Reported measurements

PbTe (2.6e+18 carriers per cm³, p-type, Au-doped, 0.00128 at. %, Hall, 77 K) by measurement -> hole mobility 4000 cm²/(V s)
InAs (bulk, undoped, 298 K) by measurement -> hole mobility 500 cm²/(V s)
C (film, 1e+15 carriers per cm³, diamond, B-doped homoepitaxial (001) CVD film, 298 K) by measurement -> hole mobility 2000 cm²/(V s)
Si (film, 4.9e+15 carriers per cm³, p-type, B-doped, epitaxial on Si(100), e-beam evaporated at 1000 C, high dislocation density, Hall, 298 K) by measurement -> hole mobility 253 cm²/(V s)
In0.84Ga0.16As0.34P0.66 (film, 2.3e+16 carriers per cm³, p-type, Zn-doped, LPE layer on InP, 300 K) by measurement -> hole mobility 71 cm²/(V s)
Ge (pure material, 300 K) by measurement -> hole mobility 1900 cm²/(V s)
GaAs (lattice mobility) by measurement -> hole mobility 400 cm²/(V s)
SnSe (orthorhombic) by measurement -> hole mobility 110 cm²/(V s)
IrSb3 (2.4e+19 carriers per cm³, skutterudite, 298 K) by measurement -> hole mobility 1046 cm²/(V s)
AgBr (microscopic mobility, approximate value, 298 K) by measurement -> hole mobility 1 cm²/(V s)
GaAs (guide value, pure material, 300 K) by measurement -> hole mobility 400 cm²/(V s)
InAs (approximate value, 298 K) by measurement -> hole mobility 200 cm²/(V s)
GaAs (1e+20 carriers per cm³, p-type, diffused sample, lowest value seen, 298 K) by measurement -> hole mobility 50 cm²/(V s)
Si (B-implanted layer, B concentration 2e21 cm-3, approximate, drift) by measurement -> hole mobility 40 cm²/(V s)
CuI (film, 1e+20 carriers per cm³, p-type, spray-deposited film, Hall) by measurement -> hole mobility 4 cm²/(V s)
InP (approximate, 298 K) by measurement -> hole mobility 150 cm²/(V s)
GaP (purest material, drift, 300 K) by measurement -> hole mobility 135 cm²/(V s)
GaSb (F-43m, 1e+19 carriers per cm³, zincblende, 77 K) by measurement -> hole mobility 1000 cm²/(V s)
GaAs (impurity concentration 1e16 cm-3, 300 K) by measurement -> hole mobility 320 cm²/(V s)
HgI2 (α (red, tetragonal)) by measurement -> hole mobility 4 cm²/(V s)
Al0.74Ga0.26Sb (p-type, 1e17 to 1e18 cm-3, 300 K) by measurement -> hole mobility 264 cm²/(V s)
ZnO (film, 4.2e+14 carriers per cm³, p-type, N-doped (1.0% NH3 flow), as-grown MOCVD film, Hall) by measurement -> hole mobility 16.55 cm²/(V s)
GaSb (film, undoped p-type, MOVPE layer on GaAs, Hall, 295 K) by measurement -> hole mobility 1000 cm²/(V s)
CsSnI3 (1e+17 carriers per cm³, γ) by measurement -> hole mobility 585 cm²/(V s)
Cu2BaS2 (film, α, orthorhombic, p-type, Hall, 298 K) by measurement -> hole mobility 3.5 cm²/(V s)
C (diamond, approximate, low field, intrinsic or lightly doped; literature values vary strongly, 300 K) by measurement -> hole mobility 2300 cm²/(V s)
C (film, 1e+14 carriers per cm³, diamond, boron-doped homoepitaxial CVD film, well below natural crystal mobility, Hall, 298 K) by measurement -> hole mobility 290 cm²/(V s)
Ga2Se3 (α, p-type, 300 K) by measurement -> hole mobility 10 cm²/(V s)
SnSe (300 K) by measurement -> hole mobility 200 cm²/(V s)
InSb (light holes, 300 K) by measurement -> hole mobility 12000 cm²/(V s)
Si (purest material, drift, 300 K) by measurement -> hole mobility 505 cm²/(V s)
Pb0.983Eu0.017Se (film, 6.6e+16 carriers per cm³, p-type, epilayer on BaF2, Se enriched, Hall coefficient at 1 T, Hall, 77.4 K) by measurement -> hole mobility 5900 cm²/(V s)